Measured properties

As measured, HfO2 (monoclinic, along c, 301 to 535 K) is found to have a linear thermal expansion coefficient of 11 10⁻⁶/K. Mg2Al4Si5O18 (cordierite, mean linear, 298 to 973 K) was studied experimentally, and its linear thermal expansion coefficient equals 2.6 10⁻⁶/K. SiO2 (amorphous, fused silica, 673 to 873 K) was studied experimentally, and its linear thermal expansion coefficient equals 0.59 10⁻⁶/K. Fe (pure) was studied experimentally, and its linear thermal expansion coefficient equals 12.1 10⁻⁶/K. As measured, Ni (polycrystal, 99.5% commercial purity, 293 to 366 K) is found to have a linear thermal expansion coefficient of 13.3 10⁻⁶/K. As measured, ThC (298 to 1773 K) is found to have a linear thermal expansion coefficient of 5.8 10⁻⁶/K. U (β, mean over β stability range, along c) was studied experimentally, and its linear thermal expansion coefficient equals 5.6 10⁻⁶/K. As measured, TiC (polycrystal, 298 to 1273 K) is found to have a linear thermal expansion coefficient of 7.8 10⁻⁶/K. As measured, U2O(PO4)2 (mean linear) is found to have a linear thermal expansion coefficient of -1.4 10⁻⁶/K. As measured, ZrSiO4 (I41/amd, zircon, average over directions) is found to have a linear thermal expansion coefficient of 4.5 10⁻⁶/K. As measured, Y0.7Ca0.3MnO3 (perovskite) is found to have a linear thermal expansion coefficient of 7 10⁻⁶/K. Co (293 to 373 K) was studied experimentally, and its linear thermal expansion coefficient equals 12.3 10⁻⁶/K. Zr (P63/mmc, α, hcp (A3), Hf content below 0.01%, along c, 473 K) was studied experimentally, and its linear thermal expansion coefficient equals 8.923 10⁻⁶/K. As measured, BeO (polycrystal, 773 to 1473 K) is found to have a linear thermal expansion coefficient of 9.4 10⁻⁶/K. Ba0.5Sr0.5Co0.8Fe0.2O3 (mean above room temperature) was studied experimentally, and its linear thermal expansion coefficient equals 19.9 10⁻⁶/K. ThO2 (ceramic, 293 to 1123 K) was studied experimentally, and its linear thermal expansion coefficient equals 9.04 10⁻⁶/K. As measured, CaSiO3 (β-wollastonite, 298 to 1073 K) is found to have a linear thermal expansion coefficient of 6.5 10⁻⁶/K. As measured, Fe (298 K) is found to have a linear thermal expansion coefficient of 12.3 10⁻⁶/K. As measured, Bi (in the basal plane, 273 to 373 K) is found to have a linear thermal expansion coefficient of 10.84 10⁻⁶/K. As measured, SiO2 (quartz, along c, 298 K) is found to have a linear thermal expansion coefficient of 7.48 10⁻⁶/K. As measured, TlBr (288 to 333 K) is found to have a linear thermal expansion coefficient of 51.2 10⁻⁶/K. Al (99.996% purity, 293 to 373 K) was studied experimentally, and its linear thermal expansion coefficient equals 24.6 10⁻⁶/K. As measured, BeO (ceramic, 298 to 423 K) is found to have a linear thermal expansion coefficient of 7.6 10⁻⁶/K. Pb (293 to 373 K) was studied experimentally, and its linear thermal expansion coefficient equals 28.6 10⁻⁶/K.